{"formula": "UP2O7 (mean linear coefficient, 873 to 1773 K)", "source": "experimental", "linear thermal expansion coefficient [10⁻⁶/K]": -6.3}
{"formula": "Al (243 K)", "source": "experimental", "linear thermal expansion coefficient [10⁻⁶/K]": 22}
{"formula": "Si (680 K)", "source": "experimental", "linear thermal expansion coefficient [10⁻⁶/K]": 4}
{"formula": "Pb (500 K)", "source": "experimental", "linear thermal expansion coefficient [10⁻⁶/K]": 32}
{"formula": "BeO (α)", "source": "experimental", "linear thermal expansion coefficient [10⁻⁶/K]": 10}
{"formula": "BeO (ceramic, 673 K)", "source": "experimental", "linear thermal expansion coefficient [10⁻⁶/K]": 8}
{"formula": "GeO2 (tetragonal, along a, 673 to 1073 K)", "source": "experimental", "linear thermal expansion coefficient [10⁻⁶/K]": 10.8}
{"formula": "Na (83 to 256 K)", "source": "experimental", "linear thermal expansion coefficient [10⁻⁶/K]": 71}
{"formula": "Fe (fcc (gamma), approximate, in the fcc phase above 912 C)", "source": "experimental", "linear thermal expansion coefficient [10⁻⁶/K]": 23}
{"formula": "Ti (99.0% purity, 293 to 922 K)", "source": "experimental", "linear thermal expansion coefficient [10⁻⁶/K]": 10.1}
{"formula": "Cu (copper pipe)", "source": "experimental", "linear thermal expansion coefficient [10⁻⁶/K]": 16.74}
{"formula": "SiC (ceramic, pressureless sintered, density 3.09 g/cm3)", "source": "experimental", "linear thermal expansion coefficient [10⁻⁶/K]": 4}
{"formula": "Pr2NiO4 (Cmce, orthorhombic Bmab, oxygen-excess Pr2NiO4+delta, below about 400 C)", "source": "experimental", "linear thermal expansion coefficient [10⁻⁶/K]": 14.2}
{"formula": "Al5Fe2 (293 K)", "source": "experimental", "linear thermal expansion coefficient [10⁻⁶/K]": 12.5}
{"formula": "Na3.5Zr2P0.5Si2.5O12 (ceramic, rhombohedral, sintered body)", "source": "experimental", "linear thermal expansion coefficient [10⁻⁶/K]": 4.1}
{"formula": "NbC (Fm-3m, ceramic, NaCl type, 293 to 1273 K)", "source": "experimental", "linear thermal expansion coefficient [10⁻⁶/K]": 6.5}